Laboratory data

| formula | core-level binding energy [eV], experimental |
|---|---|
| I (M4 (3d3/2), for I) | 631 |
| SiO2 (quartz, 2p, C 1s at 285.0 eV, under organosilane monolayer and urease, for Si) | 103.5 |
| V2O5 (film, 2p3/2, for V) | 516.9 |
| WO3 (amorphous, film, 1s, CVD film deposited at 400 C, for O) | 530.8 |
| Mn (2p3/2, for Mn) | 638.7 |
| Ba0.9La0.1MnO3 (powder, 2H hexagonal perovskite, O 1s, lattice oxygen component; minor secondary phases present, for O) | 529 |
| Pd (3p3/2, for Pd) | 532.5 |
| MnPS3 (2p1/2, C 1s at 285.0 eV, for S) | 163.4 |
| C3N4 (powder, graphitic, N 1s, C-N-C site, for N) | 398.5 |
| NaI (2p, relative to vacuum, charging corrected, for Na) | 35.6 |
| Na2MoO4(H2O)2 (4p, referenced to C 1s = 290.0 eV, for Mo) | 47.4 |
| CuAu3 (2p3/2, for Cu) | 931.7 |
| Te (4d5/2, for Te) | 40.3 |
| S (2p1/2, for S) | 163.6 |
| C (film, graphene, C 1s, epitaxial graphene on 3C-SiC(111), for C) | 284.7 |
| Na2SeO3 (3d5/2, for Se) | 58.5 |
| TiN (film, 2p3/2, C 1s reference 284.6 eV, for Ti) | 454.7 |
| NaI (1s, for Na) | 1071.4 |
| In2O3 (1s, C 1s set at 284.9 eV, for O) | 530.1 |
| Mg3V2O8 (powder, V 2p3/2, V5+ component, for V) | 517.3 |
| Ni (2p1/2, for Ni) | 869.7 |
| Fe0.35Co0.35Ge0.30 (amorphous, film, 2p3/2, Co2+ component, for Co) | 781.5 |
| Eu (4d, unsplit, for Eu) | 134 |
| Zn (2p1/2, for Zn) | 1044 |